Values from experiment

As measured, FeS (P4/nmm, mackinawite, natural mineral, minor Ni) is found to have a unit cell of a = 3.67 Å, c = 5.04 Å.
As measured, W2Zr (Fd-3m, C15 (Cu2Mg type)) is found to have a unit cell of a = 7.61 Å.
Ag2In2GeS6 (monoclinic) was studied experimentally, and its unit cell equals b = 7.22 Å.
As measured, K2SnS3(H2O)2 (orthorhombic) is found to have a unit cell of a = 6.43 Å, b = 15.62 Å, c = 10.57 Å.
As measured, YFe9.5Mo2.5 (I4/mmm, ThMn12 type) is found to have a unit cell of a = 8.58 Å, c = 4.82 Å.
CoSbS (pararammelsbergite type, ordered, 298 K) was studied experimentally, and its unit cell equals a = 5.84 Å, b = 5.95 Å, c = 11.67 Å.
As measured, Eu2SeSiO4 is found to have a unit cell of a = 6.12 Å, b = 7.08 Å, c = 10.93 Å.
As measured, I (orthorhombic, 299 K) is found to have a unit cell of a = 4.79 Å, b = 7.25 Å, c = 9.78 Å.
NH4CN (P42/mcm, tetragonal, 193 K) was studied experimentally, and its unit cell equals a = 4.16 Å, c = 7.45 Å.
As measured, Cu2CoSnS4 (tetragonal) is found to have a unit cell of c = 10.82 Å.
As measured, Y2CoMnO6 (double perovskite) is found to have a unit cell of a = 5.23 Å, b = 5.59 Å, c = 7.47 Å.
As measured, TiAg is found to have a unit cell of a = 4.1 Å, c = 4.08 Å.